Values from experiment

By experiment, one obtains for Ni (commercially pure nickel N6) a thermal conductivity of 82.9 W/(m K).